Measured properties

Task: give the experimental result for Fe2P (Fe_I site, for Fe, 77 K).
Answer: hyperfine field 110 kOe

Q: What hyperfine field has been measured for Fe2F5(H2O)2 (Fe3+ site, for Fe, 28 K)?
A: 301 kOe.

Task: give the experimental result for CuFe2O4 (tetragonal inverse spinel, A site, for Fe).
Answer: hyperfine field 478 kOe

Q: What hyperfine field has been measured for Ni0.53Fe2.43O4 (spinel, unresolved sextet of tetrahedral and octahedral Fe3+ with some Fe2+, for Fe, 87 K)?
A: 516 kOe.

Task: give the experimental result for EuH1.90 (for Eu, 4.2 K).
Answer: hyperfine field 274 kOe

Q: What hyperfine field has been measured for Sm2Fe17N2.6 (9d site, for Fe, 85 K)?
A: 395 kOe.

Q: What hyperfine field has been measured for Fe2Zr (cubic Laves, for Fe, 298 K)?
A: 190 kOe.

Q: What hyperfine field has been measured for Fe75P6B19 (amorphous, average over field distribution, for Fe, 300 K)?
A: 250 kOe.

Task: give the experimental result for Th2Fe17 (18h site average, for Fe, 85 K).
Answer: hyperfine field 235 kOe

Q: What hyperfine field has been measured for Ho0.81Lu0.19 (low temperature, in 37.2 kOe applied field, for Lu)?
A: 787 kOe.

Task: give the experimental result for La0.5Ca0.5Mn0.99Sn0.01O3 (transferred field at Sn on Mn site, ferromagnetic phase component, just below its disappearance, for Sn, 230 K).
Answer: hyperfine field 142 kOe

Q: What hyperfine field has been measured for Co0.93Fe0.07Si (Co sites with Fe nearest neighbours, paramagnetic region, 1.5 kG applied, for Co, 0.037 K)?
A: 440 kOe.

Task: give the experimental result for Fe3O4 (magnetite, stoichiometric, sextet with 59.8% of area, for Fe, 298 K).
Answer: hyperfine field 461 kOe

Q: What hyperfine field has been measured for Fe2.83O4 (Fe2+,3+ B site, for Fe, 298 K)?
A: 459 kOe.

Q: What hyperfine field has been measured for Ho2Fe17N2.6 (18h site average, for Fe, 85 K)?
A: 344 kOe.

Task: give the experimental result for FeI2 (P-3m1, CdI2 type, for Fe, 4.2 K).
Answer: hyperfine field 74 kOe

Task: give the experimental result for FeB (saturation value from temperature dependence, for Fe).
Answer: hyperfine field 131 kOe

Q: What hyperfine field has been measured for LuFeO3 (at dilute 119Sn dopant on Fe site with six Fe neighbours, Sn-doped sample, for Sn)?
A: 158 kOe.

Q: What hyperfine field has been measured for USb (at U nucleus, for U)?
A: 4500 kOe.

Q: What hyperfine field has been measured for Fe3Si (Fe site I, for Fe)?
A: 305 kOe.

Q: What hyperfine field has been measured for Co (approximate average value, for Co, 298 K)?
A: 217 kOe.

Task: give the experimental result for FeS (powder, troilite, in Mbale L5 chondrite, for Fe, 295 K).
Answer: hyperfine field 312 kOe

Q: What hyperfine field has been measured for Co2MnGe (Fm-3m, L21, dilute 57Fe impurity on Co site, from 57Co doping; field negative, for Fe)?
A: 115 kOe.

Task: give the experimental result for NiTiO3 (dilute Fe probe, for Fe, 4.2 K).
Answer: hyperfine field 91 kOe

Q: What hyperfine field has been measured for Y2Fe17N2.6 (9d-equivalent site, for Fe, 85 K)?
A: 392 kOe.

Task: give the experimental result for Ca0.5Y2.5Sn0.5Fe4.5O12 (garnet, octahedral a site, for Sn, 295 K).
Answer: hyperfine field 128 kOe

Task: give the experimental result for FeGe (C2/m, monoclinic (CoGe type), 2a site, for Fe, 20 K).
Answer: hyperfine field 95.5 kOe

Q: What hyperfine field has been measured for NiFe2Se4 (higher-field site of two Fe sites, magnetically ordered, for Fe)?
A: 70 kOe.

Task: give the experimental result for Co (Fm-3m, fcc, dilute Ni solute in Co host, for Ni, 0 K).
Answer: hyperfine field 189 kOe

Q: What hyperfine field has been measured for Fe2F5(H2O)7 (Fe2+ in Fe(OH2)6 octahedra, for Fe, 1.3 K)?
A: 146 kOe.

Q: What hyperfine field has been measured for Ni3Fe (ordered, approximate value, Fe sites in ordered alloy, for Fe)?
A: 272 kOe.

Task: give the experimental result for NdIr2 (for Ir, 4.2 K).
Answer: hyperfine field 48 kOe